compound, source, bulk modulus [GPa]
Pd (fcc), measured, 180
"KI (isothermal, 150 K)", measured, 12.3
"ZnAl2O4 (Fd-3m, powder, spinel, isothermal, 3rd-order Birch-Murnaghan fit, K' free, 298 K)", measured, 204
Fe (293 K), measured, 170
"Mg3Al2Si3O12 (pyrope, 300 K)", measured, 169
"CaO (isothermal, from adiabatic modulus, 600 K)", measured, 104.3
"Fe2SiO4 (Fd-3m, spinel, K' fixed at 4)", measured, 196
"Mg (P63/mmc, hcp)", measured, 35.4
"PbZrO3 (orthorhombic (I), K0' fixed at 4, Birch-Murnaghan fit)", measured, 154
"CaCO3 (R-3c, calcite, 298 K)", measured, 72
"Ni (unmagnetised, hard, 293 K)", measured, 187.6
"Ce0.9Lu0.1O1.95 (Fm-3m, powder, fluorite)", measured, 172